Experimental results

TeO3 | measured | density 6.21 g/cm³
Al2O3 (Fd-3m, γ) | measured | density 3.423 g/cm³
MgSiF6(H2O)6 (R-3, I6_1 type) | measured | density 1.78 g/cm³
Ca3Al2O6(H2O)6 (printed as relative density) | measured | density 2.52 g/cm³
Cd3As2 (tetragonal Zn3P2 type) | measured | density 6.25 g/cm³
PbTe (Fm-3m, rock-salt) | measured | density 8.24 g/cm³
BaSO4 (baryte, specific gravity of mineral) | measured | density 4.5 g/cm³
Fe3O4 (Fd-3m, magnetite, specific gravity of natural mineral) | measured | density 5.2 g/cm³
CrS (monoclinic, theoretical density) | measured | density 4.09 g/cm³
NH4H2PO4 (-42m) | measured | density 1.803 g/cm³
La3Ta0.5Ga5.3Al0.2O14 (P321, langasite type, 298 K) | measured | density 6.07 g/cm³
LiMn2O4 (Fd-3m, spinel, theoretical (crystal) density) | measured | density 4.2 g/cm³
CaSO4(H2O)0.5 (hemihydrate) | measured | density 2.75 g/cm³
(NH4)3H(SO4)2 (letovicite, triclinic) | measured | density 1.82 g/cm³
Na (β, bcc, 293 K) | measured | density 0.97 g/cm³
CoSi2 | measured | density 4.95 g/cm³
Cr (Im-3m, bcc) | measured | density 7.23 g/cm³
AgHoSe2 (Fm-3m, NaCl type, cubic solid solution) | measured | density 7.48 g/cm³
LiBaH3 (Pm-3m, powder, perovskite) | measured | density 3.756 g/cm³
K2Mo3O10(H2O)3 (orthorhombic, X-ray density) | measured | density 3.05 g/cm³
NaCl (Fm-3m, halite, mineral specific gravity) | measured | density 2.14 g/cm³
CaSO4(H2O)2 (powder, gypsum, ground natural gypsum filler) | measured | density 2.36 g/cm³
Zn (hexagonal) | measured | density 7.1 g/cm³
Cu3AsS4 (luzonite, 299 K) | measured | density 4.48 g/cm³